Researchers measured PbS (galena, 298 K) and found that its formation enthalpy is -24 kcal/mol.
Researchers measured Y2(SO4)3(H2O)8 (298 K) and found that its formation enthalpy is -1510 kcal/mol.